Values from experiment

As measured, (Cr0.53Fe0.47)1.20Sb (P63/mmc, partially filled Ni2In type) is found to have a unit cell of a = 4.14 Å, c = 5.378 Å. Ca10(PO4)6(OH)2 (monoclinic hydroxyapatite, P21/b setting, gamma = 120 deg, b = 2a) was studied experimentally, and its unit cell equals a = 9.421 Å, c = 6.881 Å. HfSiO4 (hafnon) was studied experimentally, and its unit cell equals a = 6.572 Å, c = 5.963 Å. As measured, (Na0.82K0.18)2Ca(CO3)2 (high-temperature hexagonal, at high temperature, above 340 C) is found to have a unit cell of a = 5.05 Å, c = 12.85 Å. As measured, TiCr2 (P63/mmc, C14) is found to have a unit cell of a = 4.9 Å. As measured, Cd(N3)2 is found to have a unit cell of a = 7.82 Å, b = 6.46 Å. As measured, Na2Ti6O13 is found to have a unit cell of a = 15.1 Å, b = 3.74 Å, c = 9.1 Å. As measured, Ag2Te (high-temperature cubic, 523 K) is found to have a unit cell of a = 6.572 Å. Pb was studied experimentally, and its unit cell equals a = 4.96 Å. Cd (hcp, 298 K) was studied experimentally, and its unit cell equals a = 2.979 Å, c = 5.617 Å. Na4MgV10O28(H2O)24 (huemulite) was studied experimentally, and its unit cell equals a = 11.77 Å, b = 11.838 Å, c = 9.018 Å. As measured, Ru2Si3 (orthorhombic Ru2Ge3 type) is found to have a unit cell of c = 5.53 Å. As measured, K3LuCl6 (powder, K3MoCl6 type, 298 K) is found to have a unit cell of a = 12.515 Å, b = 7.676 Å, c = 13.011 Å. NaScSi2O6 (clinopyroxene) was studied experimentally, and its unit cell equals a = 9.844 Å, b = 9.044 Å, c = 5.354 Å. As measured, ZrB (cubic f.c.) is found to have a unit cell of a = 4.65 Å. NaFe2As2 (I4/mmm, ThCr2Si2 type, metastable) was studied experimentally, and its unit cell equals a = 3.809 Å, c = 12.441 Å. As measured, Cu2SiS3 (low-temperature phase, 298 K) is found to have a unit cell of a = 5.29 Å, c = 10.156 Å. As measured, NbC0.7 (Fm-3m, NaCl type) is found to have a unit cell of a = 4.432 Å. As measured, NiO (Fm-3m, NaCl type, 548 K) is found to have a unit cell of a = 4.195 Å. Na0.5La0.5WO4 (I41/a, scheelite) was studied experimentally, and its unit cell equals a = 5.345 Å, c = 11.63 Å. BaZrO3 (cubic) was studied experimentally, and its unit cell equals a = 4.19 Å. CoSb (hexagonal) was studied experimentally, and its unit cell equals a = 3.866 Å, c = 5.188 Å. As measured, Rh0.756Cr0.244 (P63/mmc, ε hcp, quenched from 900 °C) is found to have a unit cell of a = 2.691 Å, c = 4.309 Å. Y2PdGe3 (P6/mmm, powder, AlB2 type) was studied experimentally, and its unit cell equals a = 4.239 Å, c = 3.955 Å. As measured, Be3Al2Si6O18 (P6/mcc, beryl, period of triangular nanocage lattice, water-containing crystal) is found to have a unit cell of a = 9.21 Å. As measured, YbB12 (cubic) is found to have a unit cell of a = 7.469 Å. As measured, Sr0.5Pb0.5WO4 (I41/a, powder, scheelite) is found to have a unit cell of a = 5.439 Å, c = 12 Å. (Zn0.97Mn0.03)3(PO4)2 (γ) was studied experimentally, and its unit cell equals a = 7.545 Å, b = 8.469 Å, c = 5.074 Å. As measured, K3B3O3F6 is found to have a unit cell of a = 10.126 Å, b = 14.88 Å, c = 9.662 Å. La2SiWO8 was studied experimentally, and its unit cell equals a = 5.15 Å, b = 11.9 Å, c = 5.15 Å. As measured, TiS2 (P-3m1, CdI2 type) is found to have a unit cell of a = 3.408 Å, c = 5.701 Å. Ni13P3Sn8 (T4, triclinic Ni13P3Sn8 type) was studied experimentally, and its unit cell equals a = 6.499 Å.